Reported measurements

Q: What band gap has been measured for Cd0.265Hg0.735Te (2 K)?
A: 0.18 eV.

Task: give the experimental result for ZnTe (F-43m, zincblende, Cu-doped).
Answer: band gap 2.25 eV

Task: give the experimental result for Cs2ZnSn3S8 (α, monoclinic).
Answer: band gap 2.93 eV

Task: give the experimental result for CdSb (orthorhombic).
Answer: band gap 0.49 eV